Laboratory data

As measured, KCl is found to have a linear thermal expansion coefficient of 36.5 10⁻⁶/K.
As measured, PbTe (300 K) is found to have a linear thermal expansion coefficient of 20 10⁻⁶/K.
CeO2 (298 to 1173 K) was studied experimentally, and its linear thermal expansion coefficient equals 11.8 10⁻⁶/K.
Cu (Fm-3m, fcc, 293 to 373 K) was studied experimentally, and its linear thermal expansion coefficient equals 16.4 10⁻⁶/K.